Laboratory data

formula	formation enthalpy (measured) [kJ/mol]
CuI (ZnS type, 298 K)	-67.7
Na3NpF8 (derived from reaction data, 298.15 K)	-3714
SiO2 (chalcedony, 298.15 K)	-909.11
HgI2 (red α, tetragonal)	-105.4
Rb3W2Cl9 (298 K)	-2477
KF	-567.2
Na3AsO4(H2O)12 (298 K)	-5080
Ag2SO4 (298 K)	-716.4
WO2 (298.15 K)	-589.5
NiSeO3(H2O)2 (crystalline, 298.15 K)	-1109.3
BeAl2O4 (chrysoberyl, 298.15 K)	-2300.8
SiO2 (α-quartz, 298 K)	-871.5